Ca2P2O7(H2O)2 (triclinic) by measurement -> unit cell a = 7.38 Å, b = 8.31 Å, c = 6.7 Å
Na3H(SO4)2 by measurement -> unit cell a = 8.644 Å, b = 9.641 Å, c = 9.139 Å
GeSe (orthorhombic) by measurement -> unit cell a = 10.79 Å, b = 3.82 Å, c = 4.38 Å
K2(NpO2)2(SeO4)3(H2O)5.5 by measurement -> unit cell a = 11.92 Å, b = 13.38 Å, c = 13.63 Å
Cd (film, hexagonal, 1936 data, probably old angstrom (kX) scale, 358 K) by measurement -> unit cell a = 2.977 Å, c = 5.625 Å
CaTi0.87Al0.09Fe0.02SiO5 (titanite, natural, annealed at 1000 C; composition analysed before annealing, 298 K) by measurement -> unit cell a = 7.054 Å, b = 8.706 Å, c = 6.551 Å
SrPrF6 (LaF3 type) by measurement -> unit cell a = 7.094 Å, c = 7.298 Å
Cs2Ga6Ge3Se14 (trigonal) by measurement -> unit cell a = 7.64 Å, c = 13.587 Å
Na0.076Si (Fd-3m, powder, type II clathrate) by measurement -> unit cell a = 14.62 Å
Co2FeSi (Fm-3m, L2_1) by measurement -> unit cell a = 5.66 Å
AgReO4 (tetragonal) by measurement -> unit cell a = 5.36 Å
Fe2C (orthorhombic) by measurement -> unit cell a = 3.82 Å, b = 4.72 Å
Al4.8Si1.2O9.6 (mullite, average structure subcell) by measurement -> unit cell c = 2.888 Å
Cu0.5Fe0.7Rh1.8S4 (Fd-3m, spinel) by measurement -> unit cell a = 9.83 Å
Lu5Ni19B6 (P6/mmm, 298 K) by measurement -> unit cell c = 16.971 Å
K2CaU6O20(H2O)9 (rameauite) by measurement -> unit cell a = 13.97 Å, b = 14.26 Å, c = 14.22 Å
TaS2 (P63/mmc, hexagonal) by measurement -> unit cell a = 3.314 Å
Fe(SO4)(OH) (orthorhombic) by measurement -> unit cell a = 7.33 Å, b = 6.42 Å, c = 7.14 Å
CuInTe2 (I-42d, chalcopyrite) by measurement -> unit cell a = 6.16 Å
In (tetragonal, 299 K) by measurement -> unit cell a = 3.252 Å, c = 4.946 Å
W (Pm-3n, A15, 293 K) by measurement -> unit cell a = 5.048 Å
ErSi1.4 (P6/mmm, AlB2 type, Si-deficient, nominal z about 0.6) by measurement -> unit cell a = 3.768 Å, c = 4.071 Å
Sr(Ni0.33Nb0.67)O3 (hexagonal ordered Ba(Sr0.33Ta0.67)O3 type perovskite) by measurement -> unit cell a = 5.64 Å, c = 6.9 Å
Li2Rb(PO3)3 by measurement -> unit cell a = 12.177 Å, b = 12.964 Å, c = 10.616 Å
Mg3Cd (P63/mmc, DO19) by measurement -> unit cell a = 6.28 Å, c = 5.08 Å
FeBe5 (UNi5 type) by measurement -> unit cell a = 5.884 Å
NbC0.92 (δ (fcc carbide)) by measurement -> unit cell a = 4.469 Å
NaSeH (Fm-3m, NaCl type, high-temperature phase) by measurement -> unit cell a = 6.26 Å
CaTiO3 (perovskite, orthorhombic, synthetic) by measurement -> unit cell a = 5.37 Å, b = 7.64 Å, c = 5.44 Å
Hg3Te2Br2 (cubic) by measurement -> unit cell a = 9.589 Å
Tm2(SO4)3 (orthorhombic) by measurement -> unit cell a = 12.38 Å, b = 8.95 Å, c = 9.79 Å
EuNbO2N (Pm-3m, cubic perovskite) by measurement -> unit cell a = 4.032 Å